Measured properties

## Ag6In4.4Sb61Te28.6 (film, at 780 nm, crystalline phase, 298 K)
Lab-measured results
extinction coefficient: 4.5

## Al (at 563.6 nm)
Lab-measured results
extinction coefficient: 6.784

## SiO (amorphous, at 248 nm)
Lab-measured results
extinction coefficient: 0.6052

## Au (film, at 600 nm, thin film deposited in vacuum)
Lab-measured results
extinction coefficient: 2.897

## GaAs (at 826.6 nm, pseudo-optical function, no overlayer correction)
Lab-measured results
extinction coefficient: 0.059

## Pt (yellow light)
Lab-measured results
extinction coefficient: 4.26

## Cs (film, at 546 nm)
Lab-measured results
extinction coefficient: 0.95

## Se (at 690 nm, in the basal plane)
Lab-measured results
extinction coefficient: 0.142

## LiNbO3 (at 100000 nm, along c)
Lab-measured results
extinction coefficient: 0.35

## Pt (at 633 nm)
Lab-measured results
extinction coefficient: 4.1463

## V (at 632.8 nm)
Lab-measured results
extinction coefficient: 2.95

## Cu (film, at 550 nm)
Lab-measured results
extinction coefficient: 2.4

## Ir (at 632.8 nm)
Lab-measured results
extinction coefficient: 4.61

## Au (at 10000 nm, 300 K)
Lab-measured results
extinction coefficient: 73

## Cr (at 248 nm)
Lab-measured results
extinction coefficient: 2.01

## Si3N4 (amorphous, at 193 nm, 298 K)
Lab-measured results
extinction coefficient: 0.24

## SiO2 (at 10000 nm, quartz, along c)
Lab-measured results
extinction coefficient: 0.04402

## CsK2Sb (at 650 nm)
Lab-measured results
extinction coefficient: 0.564

## Ag (at 750 nm, bulk metal)
Lab-measured results
extinction coefficient: 5.05

## Ag (at 376 nm, bulk sample)
Lab-measured results
extinction coefficient: 1.57

## Na3AlF6 (film, at 240 nm, cryolite)
Lab-measured results
extinction coefficient: 0.007

## InP (at 400 nm)
Lab-measured results
extinction coefficient: 1.41

## Se (at 344 nm, along c)
Lab-measured results
extinction coefficient: 3.0509

## Fe (at 589 nm, bulk sample, 298 K)
Lab-measured results
extinction coefficient: 3.2

## Ga (at 589.3 nm)
Lab-measured results
extinction coefficient: 5.4

## Co (at 476.8 nm, in the basal plane)
Lab-measured results
extinction coefficient: 3.26

## Fe (red light)
Lab-measured results
extinction coefficient: 3.47

## Si (at 826.6 nm)
Lab-measured results
extinction coefficient: 0.005

## Cu (at 326.25 nm)
Lab-measured results
extinction coefficient: 1.81

## C (amorphous, film, at 632 nm, diamond-like carbon, KrF laser-sputtered from graphite, low-absorption film)
Lab-measured results
extinction coefficient: 0.035

## GaP (at 310 nm, 300 K)
Lab-measured results
extinction coefficient: 1.649

## HfO2 (film, at 250 nm)
Lab-measured results
extinction coefficient: 0.002